Measured properties

- AlZr3 (Pm-3m, L1_2): unit cell (experimental) a = 4.37 Å
- Pb5Bi2Te2S6 (hitachiite, trigonal): unit cell (experimental) a = 4.22 Å, c = 27.02 Å
- Tb0.90Y0.10Co3B2 (P6/mmm, 298 K): unit cell (experimental) a = 5.056 Å, c = 3.013 Å
- Ir2Sc (Fd-3m, C15): unit cell (experimental) a = 7.348 Å
- Zn(OH)2 (α): unit cell (experimental) a = 3.12 Å, c = 7.8 Å
- Zn2(OH)2SO4: unit cell (experimental) a = 4.937 Å, b = 6.231 Å, c = 14.376 Å
- HgBi2S4 (pavonite homologue N=3): unit cell (experimental) a = 14.17 Å, b = 4.06 Å, c = 13.99 Å
- Cu: unit cell (experimental) a = 3.608 Å
- Mg2Y (P63/mmc, MgZn2 type): unit cell (experimental) c = 9.752 Å
- LaB6 (cubic, CsCl type): unit cell (experimental) a = 4.153 Å
- K0.5NbO2.5F0.5 (tetragonal bronze, approximate composition): unit cell (experimental) a = 12.64 Å, c = 3.95 Å
- Zn0.94Ni0.01Co0.05O (P63mc, powder, wurtzite, nominal composition, calcined at 1150 C): unit cell (experimental) c = 5.209 Å
- Ba7.96Ga15.9Sn30.05 (I-43m, type-VIII clathrate, n-type, Sn flux, 300 K): unit cell (experimental) a = 11.6 Å
- Ca2SiO4 (olivine): unit cell (experimental) a = 11.224 Å, b = 6.778 Å, c = 5.081 Å
- Nb2SnC (MAX phase): unit cell (experimental) a = 3.24 Å, c = 13.8 Å
- GdPt2 (Fd-3m, MgCu2 type): unit cell (experimental) a = 7.637 Å
- MoO3 (α, orthorhombic): unit cell (experimental) a = 3.96 Å, b = 13.85 Å, c = 3.69 Å
- Mn3Si (body-centred cubic): unit cell (experimental) a = 5.714 Å
- Ba(Pr0.5Pa0.5)O3 (perovskite, (NH4)3FeF6 structure): unit cell (experimental) a = 8.862 Å
- Cd2Te2O7 (triclinic): unit cell (experimental) a = 7.433 Å, b = 8.335 Å, c = 9.99 Å
- Y3Al5O12 (undoped): unit cell (experimental) a = 12.005 Å
- NaH (Fm-3m, powder, 298 K): unit cell (experimental) a = 4.883 Å
- Tl2WCl6 (Fm-3m, K2PtCl6 type): unit cell (experimental) a = 9.87 Å
- Na90Ca36K18(Si108Al108O432)(SO4)36(H2O)6 (kircherite): unit cell (experimental) a = 12.877 Å, c = 95.244 Å
- KMgF3 (Pm-3m, cubic perovskite): unit cell (experimental) a = 3.97 Å
- CdSnAs2 (I-42d, chalcopyrite, 298 K): unit cell (experimental) a = 6.089 Å, c = 11.925 Å
- CaSiO3 (pseudowollastonite (high-pressure), triclinic): unit cell (experimental) a = 6.695 Å, b = 9.257 Å
- GaTeCl (orthorhombic): unit cell (experimental) a = 5.852 Å, b = 14.469 Å, c = 4.082 Å
- FeAsO4(H2O)2 (scorodite): unit cell (experimental) b = 8.96 Å
- TlCl (cubic): unit cell (experimental) a = 3.84 Å
- PrFeTiO5: unit cell (experimental) a = 7.57 Å, b = 8.72 Å, c = 5.855 Å
- Dy3Ni6Ga2 (Im-3m, Ce3Ni6Si2 type): unit cell (experimental) a = 8.862 Å